Laboratory data

BaBiO3 | experimental | static permittivity 30.4